{"formula": "CrBr3", "source": "lab-measured", "Curie temperature [K]": 32}
{"formula": "La0.7Sr0.3MnO3 (film, grown on SrTiO3)", "source": "lab-measured", "Curie temperature [K]": 360}
{"formula": "Y2Ni7", "source": "lab-measured", "Curie temperature [K]": 58}
{"formula": "Co (γ)", "source": "lab-measured", "Curie temperature [K]": 1400}
{"formula": "Gd2AgIn", "source": "lab-measured", "Curie temperature [K]": 122}
{"formula": "LaCoO3 (film, weakly strained epitaxial film on LSAT(111))", "source": "lab-measured", "Curie temperature [K]": 24}
{"formula": "UPS (P4/nmm, PbFCl type)", "source": "lab-measured", "Curie temperature [K]": 120}
{"formula": "CoAl0.1Fe1.9O4 (Fd-3m, powder, spinel, ferrimagnetic Néel temperature)", "source": "lab-measured", "Curie temperature [K]": 816}
{"formula": "Dy(OH)3", "source": "lab-measured", "Curie temperature [K]": 3.5}
{"formula": "YFe2", "source": "lab-measured", "Curie temperature [K]": 552}
{"formula": "La0.66Ba0.34MnO3 (16O sample, oxygen-excess O3+y (cation vacancies))", "source": "lab-measured", "Curie temperature [K]": 345}
{"formula": "Ho2Co7B3", "source": "lab-measured", "Curie temperature [K]": 329}
{"formula": "Mn0.55Al0.45 (approximate)", "source": "lab-measured", "Curie temperature [K]": 653}
{"formula": "CoAl0.2Fe1.8O4 (Fd-3m, powder, spinel, ferrimagnetic Néel temperature)", "source": "lab-measured", "Curie temperature [K]": 765}
{"formula": "HoP (Fm-3m, NaCl type)", "source": "lab-measured", "Curie temperature [K]": 5.6}
{"formula": "Tl0.5La0.5Fe12O19", "source": "lab-measured", "Curie temperature [K]": 703}
{"formula": "HoFe2H4.47", "source": "lab-measured", "Curie temperature [K]": 287}
{"formula": "SmIr2", "source": "lab-measured", "Curie temperature [K]": 37}
{"formula": "Ni40Co10Mn33Al17 (austenite (Heusler parent phase), Curie point of the austenite parent phase)", "source": "lab-measured", "Curie temperature [K]": 430}
{"formula": "Mn2Sb (P4/nmm, Cu2Sb type, ferrimagnetic ordering)", "source": "lab-measured", "Curie temperature [K]": 550}
{"formula": "Fe3N (ε (hexagonal))", "source": "lab-measured", "Curie temperature [K]": 500}
{"formula": "Zr0.6Nb0.4Fe2", "source": "lab-measured", "Curie temperature [K]": 210}
{"formula": "Gd2Fe17", "source": "lab-measured", "Curie temperature [K]": 478}
{"formula": "PtFe3N (cubic)", "source": "lab-measured", "Curie temperature [K]": 642}
{"formula": "Fe5Si3", "source": "lab-measured", "Curie temperature [K]": 381}
{"formula": "MnNb3S6", "source": "lab-measured", "Curie temperature [K]": 40}
{"formula": "PrCo4B", "source": "lab-measured", "Curie temperature [K]": 455}
{"formula": "Co2VSn (Fm-3m, L2_1)", "source": "lab-measured", "Curie temperature [K]": 105}
{"formula": "La0.8Sr0.2MnO3", "source": "lab-measured", "Curie temperature [K]": 310}
{"formula": "ErAl2 (peak of lambda-type heat capacity anomaly)", "source": "lab-measured", "Curie temperature [K]": 10}
{"formula": "MnCoGe (Pnma, TiNiSi type, martensite)", "source": "lab-measured", "Curie temperature [K]": 355}
{"formula": "LaMn0.7Ga0.3O3 (polycrystal, orthorhombic perovskite, approximate, from magnetisation)", "source": "lab-measured", "Curie temperature [K]": 75}